compound	formation enthalpy (experimental) [kJ/mol]
EuO (298 K)	-592
UAlFe	-74.1